Reported measurements

By experiment, one obtains for HoInAu (P-62m, powder, Fe2P type) a unit cell of c = 3.877 Å.
Measurements on Zr2Ga (I4/mcm, CuAl2 type) yield a unit cell of a = 6.712 Å, c = 5.443 Å.
By experiment, one obtains for Yb6Fe23 (Fm-3m, Th6Mn23 type) a unit cell of a = 11.944 Å.
By experiment, one obtains for Pr0.75Na0.25MnO3 (powder, orthorhombic perovskite, 298 K) a unit cell of b = 5.44 Å, c = 7.705 Å.